Reported measurements

Experiments find that Al2O3 (sapphire, blue LED context) has a refractive index of 1.8. Experiments find that PbCrO4 (P21/c, at 589 nm, crocoite) has a refractive index of 2.4. Experiment gives Ca3(PO4)2 (at 589 nm, whitlockite) a refractive index of 1.6. Experiments find that SiO2 (quartz, average over directions, visible) has a refractive index of 1.6. Experiments find that CsI (at 589 nm, cation coordination 8, mean if anisotropic) has a refractive index of 1.8. Experiment gives Cu3AsS4 (Pmn21, enargite, middle principal value) a refractive index of 3.1. Experiment gives RbTiOPO4 (at 589 nm, middle principal value) a refractive index of 1.8. Experiments find that CaF2 (nominal over transparency range) has a refractive index of 1.4. Experiments find that Na3Li(CrO4)2(H2O)6 (at 500 nm, in the basal plane) has a refractive index of 1.6. Experiment gives LiAlSi2O6 (at 589 nm, high-temperature tetragonal spodumene, along c) a refractive index of 1.5. Experiment gives ZnS (at 589 nm, 293 K) a refractive index of 2.4. Experiment gives K2Cr2O7 (at 589 nm, single value listed) a refractive index of 1.7. Experiments find that YLiF4 (I41/a, along c) has a refractive index of 1.5. Experiments find that H2O (at 1e+07 nm, ice, 272 K) has a refractive index of 1.8. Experiments find that C0.795H0.205 (amorphous, film, at 550 nm, a-C:H, ion beam deposited from C6H6 at 3 kV) has a refractive index of 2.2. Experiment gives Cs2Co(SO4)2(H2O)6 (at 434 nm, greatest principal value) a refractive index of 1.5. Experiment gives Na2Al2Si3O10(H2O)2 (at 589 nm, natrolite, least principal value) a refractive index of 1.5. Experiments find that Pt (at 600 nm) has a refractive index of 2. Experiment gives SiO2 (tridymite, high-temperature form) a refractive index of 1.5. Experiment gives SiO2 (amorphous, at 486.1 nm, synthetic fused silica) a refractive index of 1.5. Experiments find that Fe2(SO4)3 (at 589 nm, orthorhombic, 298 K) has a refractive index of 1.8. Experiment gives Mg4(CO3)3(OH)2(H2O)3 (at 589 nm, hydromagnesite, greatest principal value) a refractive index of 1.5. Experiment gives VF3 (at 589 nm, greatest principal value) a refractive index of 1.5. Experiments find that CdTe (at 488 nm) has a refractive index of 3.2. Experiment gives MgSe (Fm-3m, at 589 nm, halite type) a refractive index of 2.5. Experiments find that Fe2(SO4)3 (at 589 nm, uniaxial form, along c) has a refractive index of 1.8. Experiments find that CaAl2O4 (P21/c, at 589 nm, monoclinic, stuffed tridymite structure, least principal value) has a refractive index of 1.6. Experiments find that TiO2 (P42/mnm, at 589 nm, rutile, in the basal plane) has a refractive index of 2.6. Experiments find that C (amorphous, film, at 2000 nm, ion-bombarded a-C, 72% sp3) has a refractive index of 2.3. Experiment gives KB5O8(H2O)4 (at 650 nm, along b, 298 K) a refractive index of 1.4. Experiments find that VOSO4(H2O)5 (at 589 nm, minasragrite, middle principal value) has a refractive index of 1.5. Experiments find that NaCl (optical frequencies) has a refractive index of 1.5.